Measured properties

composition	core-level binding energy (measured) [eV]
Ir (3d5/2, for Ir)	2040
Fe2O3 (R-3c, hematite, O 1s, lattice oxygen (Fe-O) component, for O)	530